Reported measurements

By experiment, one obtains for Mg(NH3)6(ClO4)2 a unit cell of a = 11.38 Å, b = 11.89 Å, c = 11.38 Å.